Reported measurements

According to lab measurements, Fe2O3 (hematite) has a Néel temperature of 680 °C.
According to lab measurements, Cr2O3 (R-3c, corundum, approximate) has a Néel temperature of 33 °C.
According to lab measurements, FeO(OH) (Pnma, powder, goethite, 0.6 um particles) has a Néel temperature of 122 °C.
According to lab measurements, LaCrO3 (perovskite type, orthorhombic) has a Néel temperature of 8.85 °C.